Values from experiment

| composition | isomer shift [mm/s], experimental |
|---|---|
| FeTe2 (Pnnm, marcasite, relative to metallic Fe, for Fe, 298 K) | 0.47 |
| EuF2 (151Eu, Eu2+, against Eu2O3, for Eu, 298 K) | -14.17 |
| BaFe12O19 (P63/mmc, polycrystal, M-type hexaferrite (magnetoplumbite), 4f1 site, alpha-Fe calibration, for Fe, 298 K) | 0.25 |
| Fe79P7B14 (amorphous, average, relative to pure iron, for Fe, 298 K) | 0.12 |
| Mg0.914Fe0.076Al1.999O4 (Fd-3m, spinel, vs room-temperature alpha-iron; tetrahedral Fe2+, minor doublet; natural, unannealed, for Fe, 220 K) | 0.86 |
| AlFeF5(H2O)7 (powder, Fe2+ in Fe(OH2)6 octahedra, relative to metallic iron at RT, for Fe, 297 K) | 1.217 |
| FeAs2 (löllingite, relative to stainless steel, for Fe) | 0.39 |
| Y1.5Gd1.5Al0.2Cr0.2Fe4.6O12 (Ia-3d, powder, garnet, against α-Fe at room temperature; octahedral (a) site, for Fe, 298 K) | 0.36 |
| AgFeS2 (I-42d, powder, chalcopyrite, magnetic sextet, relative to metallic iron at 300 K, for Fe, 298 K) | 0.21 |
| Fe0.918C0.082 (martensite, against α-Fe; Fe without near C neighbours, for Fe, 80 K) | -0.04 |
| FeOOH (α (goethite), centre shift vs Fe, octahedral Fe3+, for Fe, 298 K) | 0.35 |
| TeF4 (against 125mTe in Te metal source, for Te, 82 K) | -0.1 |
| EuCl3 (against 151EuF3 source; effective shift from line centroid, for Eu, 78 K) | 0.083 |
| FeOOH (goethite (α), relative to iron metal, for Fe, 297 K) | 0.37 |
| (Fe0.9Al0.1)2O3 (relative to stainless steel, for Fe, 300 K) | 0.53 |
| Fe3(PO4)2(H2O)8 (vivianite, vs room-temperature alpha-Fe; Fe3+ at M2; natural, partly oxidised, for Fe, 298 K) | 0.3 |
| Ca3Fe2Si3O12 (Ia-3d, garnet, relative to Fe; octahedral Fe3+, for Fe, 298 K) | 0.41 |
| SnCl2 (relative to BaSnO3 source at room temperature, for Sn, 77 K) | 4.04 |
| FeCl3 (relative to metallic iron, for Fe) | 0.53 |
| SnTe (relative to I-125 in Cu source, for Te) | 0.28 |
| FeC0.082 (Fm-3m, austenite, vs alpha-Fe at room temperature; Fe with one nearest C (random-model fit), for Fe) | 0 |
| Eu2O3 (153Eu 103.2 keV, against EuF3, for Eu) | -1.18 |
| FeS2 (pyrite, centre shift vs Fe, octahedral Fe2+, for Fe, 298 K) | 0.31 |
| Sn2IF3 (against alpha-Sn, for Sn, 80 K) | 1.52 |
| Fe2O3 (Ia-3, powder, β, bixbyite, against metallic iron, for Fe, 298 K) | 0.37 |
| Fe2O3 (amorphous, film, thin film, relative to sodium nitroprusside (SNP), for Fe) | 0.7 |
| Gd3Fe62B14 (relative to alpha-Fe, subspectrum Fe2, site not assigned, for Fe, 300 K) | 0.11 |
| Fe2O3 (R-3c, hematite, relative to alpha-Fe, hematite in coal fly ash, possibly impure, for Fe, 298 K) | 0.34 |
| Fe0.93O (wüstite, relative to Fe metal, first of two doublets, for Fe, 297 K) | 0.91 |
| SnO (α, relative to BaSnO3 at 295 K, for Sn, 295 K) | 2.67 |
| FeNbO4 (Fe3+ doublet, relative to Rh matrix, for Fe, 300 K) | 0.27 |
| Ca3Fe2(SiO4)3 (andradite, against alpha-Fe, octahedral site, for Fe, 298 K) | 0.42 |